Measured properties

Researchers measured GeP (298.15 K) and found that its standard entropy is 63 J/(mol K).